Reported measurements

According to lab measurements, CeO2 has a bulk modulus of 230 GPa. In the laboratory, Ca48Mg27Cu25 (amorphous) shows a bulk modulus of 19 GPa. According to lab measurements, MoSi2 has a bulk modulus of 210 GPa. In the laboratory, Mo (from measured single-crystal stiffnesses, 500 K) shows a bulk modulus of 265 GPa. According to lab measurements, GaP (adiabatic) has a bulk modulus of 90 GPa. According to lab measurements, SrO (Fm-3m, B1) has a bulk modulus of 88 GPa. According to lab measurements, UBe13 (298 K) has a bulk modulus of 108 GPa. According to lab measurements, MgSiO3 (powder, perovskite, K' assumed 4) has a bulk modulus of 258 GPa. According to lab measurements, KAl3Si3O10(OH)2 (powder, muscovite, K0' = 4) has a bulk modulus of 62 GPa. In the laboratory, Si (polycrystal, isotropic aggregate average computed from measured single-crystal constants, 300 K) shows a bulk modulus of 98 GPa. According to lab measurements, Ag (Fm-3m, fcc) has a bulk modulus of 106 GPa. In the laboratory, FeS2 (pyrite, from measured single-crystal elastic constants) shows a bulk modulus of 143 GPa. According to lab measurements, ReO3 (cubic, adiabatic, Hill average from single-crystal elastic constants, 293 K) has a bulk modulus of 195 GPa. In the laboratory, VB2 shows a bulk modulus of 322 GPa. According to lab measurements, NaCl (from single-crystal elastic constants, 80 K) has a bulk modulus of 26 GPa. According to lab measurements, LaB6 (Pm-3m, CaB6 type) has a bulk modulus of 164 GPa. In the laboratory, BaO (8-coordinate, high-pressure phase) shows a bulk modulus of 33 GPa. According to lab measurements, Pt (Fm-3m, fcc, annealed, 298 K) has a bulk modulus of 276 GPa. In the laboratory, Fe (polycrystal, soft iron, 298 K) shows a bulk modulus of 170 GPa. In the laboratory, SiO2 (P42/mnm, powder, stishovite (rutile type), isothermal, pressure derivative 4.29) shows a bulk modulus of 291 GPa. In the laboratory, Cd (298 K) shows a bulk modulus of 49 GPa. In the laboratory, Pu (isothermal, 298 K) shows a bulk modulus of 54 GPa. According to lab measurements, Al2O3 (polycrystal, trigonal, isotropic average from single-crystal data, 293 K) has a bulk modulus of 251 GPa. In the laboratory, PdH (298 K) shows a bulk modulus of 130 GPa. According to lab measurements, YBa2Cu3O6.85 (calculated from measured elastic constants) has a bulk modulus of 128 GPa. According to lab measurements, Hg0.91Mn0.09Te (F-43m, zincblende, reciprocal of measured volume compressibility) has a bulk modulus of 38 GPa. In the laboratory, KCl (from single-crystal elastic constants, 298 K) shows a bulk modulus of 18 GPa. In the laboratory, Cu50Zr50 (amorphous) shows a bulk modulus of 122 GPa. According to lab measurements, Fe2SiO4 (fayalite, adiabatic) has a bulk modulus of 128 GPa. In the laboratory, ZnSe shows a bulk modulus of 62 GPa. According to lab measurements, MgO (polycrystal, cubic, isotropic average from single-crystal data, 293 K) has a bulk modulus of 154 GPa. In the laboratory, Ni (300 K) shows a bulk modulus of 186 GPa.